## Sr2Dy8Si6O26 (apatite)
Measured results
unit cell: a = 9.42 Å, c = 6.9 Å

## Au2Ho (I4/mmm, CaC2 type)
Measured results
unit cell: a = 3.676 Å, c = 8.934 Å

## PbIn6Te10 (rhombohedral)
Measured results
unit cell: a = 14.971 Å

## CuSO4(H2O)5 (chalcanthite)
Measured results
unit cell: a = 6.12 Å, b = 10.69 Å, c = 5.96 Å

## KLaF4 (P-6, β1, hexagonal)
Measured results
unit cell: a = 6.53 Å, c = 3.8 Å

## Ca11InSb9 (orthorhombic)
Measured results
unit cell: a = 11.899 Å

## Mg2Er8Si6O26 (apatite)
Measured results
unit cell: a = 9.28 Å, c = 6.58 Å

## CeNi2B2C (I4/mmm, 298 K)
Measured results
unit cell: c = 10.227 Å

## Sb (hexagonal)
Measured results
unit cell: a = 4.31 Å

## NdTiO3 (GdFeO3 type, Pbnm setting)
Measured results
unit cell: a = 5.525 Å, b = 5.659 Å, c = 7.791 Å

## LiRh (P-6m2, WC type)
Measured results
unit cell: a = 2.649 Å, c = 4.357 Å

## (NH4)2BeF4 (III, orthorhombic, 133 K)
Measured results
unit cell: a = 15.105 Å, b = 10.482 Å, c = 5.91 Å

## U (α, A20)
Measured results
unit cell: a = 2.838 Å, b = 5.868 Å, c = 4.956 Å

## NbN (P-6m2, WC type, Nb-rich limit of homogeneity range)
Measured results
unit cell: a = 2.95 Å

## LuAg4 (I4/m, powder, MoNi4 type (D1a))
Measured results
unit cell: a = 6.67 Å, c = 4.158 Å

## PbBiO2Cl (perite)
Measured results
unit cell: a = 5.627 Å, b = 5.575 Å, c = 12.425 Å